By experiment, one obtains for Ag (3p3/2, for Ag) a core-level binding energy of 572.8 eV. By experiment, one obtains for Ir (4f7/2, relative to Fermi level, for Ir) a core-level binding energy of 60.45 eV. Measurements on BiOBr0.8I0.2 (powder, tetragonal, 4f7/2, nanosheets, for Bi) yield a core-level binding energy of 159.7 eV. Measurements on Na (2p, average of unresolved doublet, for Na) yield a core-level binding energy of 31 eV. By experiment, one obtains for Bi2WO6 (powder, orthorhombic, 4f5/2, calcined powder containing biomass carbon, for W) a core-level binding energy of 37.09 eV. Measurements on La2O3 (1s, bulk oxide peak, oxide grown on metal, for O) yield a core-level binding energy of 529 eV. By experiment, one obtains for KI (4p, relative to conduction band bottom, for I) a core-level binding energy of 125.3 eV. Measurements on Ga (2p1/2, for Ga) yield a core-level binding energy of 1143.2 eV. By experiment, one obtains for La (3d5/2, for La) a core-level binding energy of 835.6 eV. By experiment, one obtains for As2S3 (2p3/2, for As) a core-level binding energy of 1325.6 eV. By experiment, one obtains for K3Mn(CN)6 (3p, for Mn) a core-level binding energy of 50 eV. By experiment, one obtains for MoS2 (S 2p, C 1s = 285 eV reference, for S) a core-level binding energy of 162.8 eV. Measurements on ZnSe (3d, reference value, for Se) yield a core-level binding energy of 54.2 eV. Measurements on HgO (Hg 5d, first signal, ionization energy corrected for charging, for Hg) yield a core-level binding energy of 14 eV. Measurements on TiO2 (powder, Ti 2s, carbon-doped, mainly anatase with some rutile, for Ti) yield a core-level binding energy of 564.6 eV. By experiment, one obtains for Cu0.6Pd0.4 (2p3/2, for Cu) a core-level binding energy of 931.6 eV. Measurements on Cd0.5Mn0.5Te (Te 3d5/2, for Te) yield a core-level binding energy of 572.7 eV. By experiment, one obtains for Ca12Al14O33 (amorphous, 2p, C12A7 glass, for Al) a core-level binding energy of 74 eV. By experiment, one obtains for ZrC (C 1s, for C) a core-level binding energy of 281.6 eV. By experiment, one obtains for PbS (Pb 4f7/2, C 1s = 285 eV reference, for Pb) a core-level binding energy of 137.9 eV. By experiment, one obtains for K3PdF6 (powder, 3d3/2, for Pd) a core-level binding energy of 343.7 eV. By experiment, one obtains for Ca (3p, for Ca) a core-level binding energy of 26 eV. By experiment, one obtains for KNbO3 (3d5/2, for Nb) a core-level binding energy of 206.7 eV. By experiment, one obtains for In (3d3/2, for In) a core-level binding energy of 451.6 eV.